Values from experiment

Q: What density has been measured for Ti0.793W0.207C?
A: 7.3 g/cm³.

Q: What density has been measured for ZnS?
A: 4.1 g/cm³.

Q: What density has been measured for BN (pyrolytic)?
A: 2.3 g/cm³.

Q: What density has been measured for Cu7Te5 (orthorhombic, calculated from cell)?
A: 7.5 g/cm³.